| compound | linear thermal expansion coefficient [10⁻⁶/K], measured |
|---|---|
| SrB4O7 (along a) | 7 |
| TaC (ceramic) | 7.1 |
| YBa2Cu3O7 (oxygen content 7-x, along a) | 14 |
| Zn (P63/mmc, hcp, in the basal plane, 273 to 373 K) | 14 |
| Os (along c, 800 K) | 8.1 |
| U (along b, 600 K) | -5.6 |
| Si (Fd-3m, 300 K) | 2.618 |
| Si3N4 (β, hexagonal, along c) | 3.37 |
| Cd (linear, one third of volume coefficient, 300 K) | 31.5 |
| Al2TiO5 (pseudobrookite, Bbmm setting, along b) | 20.5 |
| Os (in the basal plane, 423 K) | 4.3 |
| PuC0.82 (298 to 1173 K) | 11 |
| Fe (Im-3m, α, 600 K) | 15.1 |
| Ru (hexagonal, in the basal plane, 298 K) | 5.79 |
| InN (P63mc, wurtzite, along c, 100 to 673 K) | 2.6 |
| GaPO4 (GaPO-34, CHA-type, along a, 260 to 460 K) | 2.15 |
| Al2O3 (film, thermally grown oxide on bond coat, 293 to 1273 K) | 8 |
| HfW2O8 (ceramic, α) | -12.9 |
| YBa2Cu3O7 (along a, 298 to 873 K) | 11 |
| Sb (linear term at 0 C of quadratic fit to measured length, 273 K) | 9.23 |
| ZrV1.6P0.4O7 (Pa-3, ceramic, cubic, mean, above transition, 372 to 750 K) | -4.33 |
| Al2O3 (R-3c, sapphire, average over range, in the basal plane, 300 to 1000 K) | 7.5 |
| Ni (1200 K) | 16.3 |
| LiYF4 (I41/a, scheelite, Nd-doped, along a) | 13 |
| C (graphite, natural graphite, mean over range, along c, 288 to 1073 K) | 23.8 |
| Ce (averaged over crystal directions, 600 K) | 6.2 |
| NaCl (rock salt, 313 K) | 40.4 |
| ZrSiO4 (I41/amd, ceramic, zircon, mean up to 1500 C) | 5.3 |
| SiO2 (amorphous, film) | 0.28 |
| Ag | 19.9 |
| ZrB2 (ceramic, hexagonal, approximate) | 6.88 |
| AlP (300 K) | 4.5 |